GeIrLa is a metal (E_g = 0 eV). The band gap of CaIr₂ is 0 eV, as it is metallic. The band gap of Mo₇Ir₃ is 0 eV, as it is metallic. Distrontium iridium tetroxide is a semiconductor whose band gap is around 0.62 eV. Ge₁₀Ir₄Y₅ is a metallic conductor, and has no band gap. For IrV₂, the band gap is zero.